Experimental results

[lab-measured] AlN (ceramic, insulating substrate material): Young's modulus = 270 GPa
[lab-measured] W (Im-3m, bcc): Young's modulus = 400 GPa